CsCoCl3(H2O)2 (Pcca, orthorhombic, for Co-O) by measurement -> bond length 2.07 Å
FeNb3Se10 (P21/m, for Se-Se) by measurement -> bond length 2.35 Å
SrO (Fm-3m, rock-salt, for Sr-O) by measurement -> bond length 2.572 Å
As (grey, for As-As) by measurement -> bond length 2.517 Å
ErGa4Ti2 (I4/mmm, powder, YbMo2Al4 type, for Ga-Ga) by measurement -> bond length 2.69 Å
Na3V2(PO4)2F3 (Cmcm, orthorhombic Amam, V-F(1) bond, for V-F, 298 K) by measurement -> bond length 1.968 Å
CuAs2O4 (P42/mbc, trippkeite, terminal oxygen, for As-O) by measurement -> bond length 1.765 Å
VO2 (P21/c, monoclinic, single shortened V=O bond, for V-O) by measurement -> bond length 1.76 Å
VP (NiAs type, for V-P) by measurement -> bond length 2.407 Å
Li0.5V2O5 (ε, short apical vanadyl V=O bond, for V-O) by measurement -> bond length 1.6 Å
CuF2(H2O)2 (C2/m, for Cu-O, 298 K) by measurement -> bond length 1.941 Å
ICl (α, longer of two inequivalent intramolecular bonds, for I-Cl) by measurement -> bond length 2.44 Å
YBa2Cu3O6.64 (Pmmm, orthorhombic, Cu(2)-O(2) in-plane bond, for Cu-O) by measurement -> bond length 1.928 Å
NiAs2 (r, pararammelsbergite, average of six distances, for Ni-As, 298 K) by measurement -> bond length 2.38 Å
BaBiO3 (C2/m, type 2 polymorph, monoclinic I2/m, Bi1-O1 bond, for Bi-O, 298 K) by measurement -> bond length 2.207 Å
NaKThF6 (P-3, shared (bridging) F, second set, for Th-F) by measurement -> bond length 2.42 Å
CuCl2(H2O)2 (Pmna, for Cu-O) by measurement -> bond length 1.94 Å
Pt2(NH3)4(OH)2CO3 (for Pt-N) by measurement -> bond length 2.02 Å
CuSO4 (equatorial Cu-O in elongated CuO6 octahedron, for Cu-O) by measurement -> bond length 1.95 Å
MgZn2 (P63/mmc, MgZn2 type, for Zn-Zn) by measurement -> bond length 2.54 Å
Cd (P63/mmc, hcp, for Cd-Cd, 298 K) by measurement -> bond length 2.98 Å
CsNb6Cl12O2 (mean, inner Cl ligand, for Nb-Cl) by measurement -> bond length 2.468 Å
NiBr2 (R-3m, CdCl2 type (C19), for Ni-Br) by measurement -> bond length 2.58 Å
TlCl (Fm-3m, NaCl structure, for Tl-Cl) by measurement -> bond length 3.15 Å